Values from experiment

## Ti0.73Mo0.27 (beta, for C)
Experimental results
diffusion prefactor D0: 4.8 cm²/s

## Cd (for Cd, in the basal plane, 403 to 553 K)
Experimental results
diffusion prefactor D0: 0.1 cm²/s

## Er (hexagonal, for Er, along c)
Experimental results
diffusion prefactor D0: 3.7 cm²/s

## Fe (Im-3m, alpha and delta, measured at 1023-1173 and 1673-1723 K, for S, 1023 to 1723 K)
Experimental results
diffusion prefactor D0: 1.4 cm²/s

## Ti (α, for H, 773 to 1097 K)
Experimental results
diffusion prefactor D0: 0.018 cm²/s

## Al2O3 (for Pr, 1623 to 1813 K)
Experimental results
diffusion prefactor D0: 1.18e+08 cm²/s

## Ag0.733Cd0.267 (for Cd, 799 to 1068 K)
Experimental results
diffusion prefactor D0: 0.25 cm²/s

## SiO2 (amorphous, type 1 silica, for Na, 843 to 1273 K)
Experimental results
diffusion prefactor D0: 0.034 cm²/s

## Ge (electronically intrinsic, for P, 923 to 1193 K)
Experimental results
diffusion prefactor D0: 9.1 cm²/s

## Ni0.948Co0.052 (for C, 873 to 1173 K)
Experimental results
diffusion prefactor D0: 0.4 cm²/s

## Au (polycrystal, for Co, 973 to 1323 K)
Experimental results
diffusion prefactor D0: 0.22 cm²/s

## Ti (Im-3m, β (bcc), low-temperature range of non-Arrhenius data, for Cr, 1173 to 1523 K)
Experimental results
diffusion prefactor D0: 0.005 cm²/s

## Si (interstitial diffusion, for Ti, 873 to 1423 K)
Experimental results
diffusion prefactor D0: 0.12 cm²/s

## Cu0.996In0.004 (polycrystal, for Cu, 1005 to 1145 K)
Experimental results
diffusion prefactor D0: 2 cm²/s

## Fe (bcc, interstitial diffusion, for H)
Experimental results
diffusion prefactor D0: 0.0012 cm²/s

## Nb (for Zr)
Experimental results
diffusion prefactor D0: 0.57 cm²/s

## ZrC (for C, 1623 to 2423 K)
Experimental results
diffusion prefactor D0: 132 cm²/s

## Si (intrinsic, isoconcentration experiment, for As)
Experimental results
diffusion prefactor D0: 60 cm²/s

## Nb (lattice diffusion, T >= 273 K, for H)
Experimental results
diffusion prefactor D0: 0.0005 cm²/s

## Pt (15 at.% Ni, for Ni)
Experimental results
diffusion prefactor D0: 0.00077 cm²/s

## Mo (chemical diffusion, for O, 473 K)
Experimental results
diffusion prefactor D0: 0.03 cm²/s

## Na (Im-3m, bcc, lattice self-diffusion, for Na)
Experimental results
diffusion prefactor D0: 0.004 cm²/s

## Mo (chemical diffusion, for H, 1173 to 1773 K)
Experimental results
diffusion prefactor D0: 0.01 cm²/s

## Ti (β, for O, 1203 to 1423 K)
Experimental results
diffusion prefactor D0: 31400 cm²/s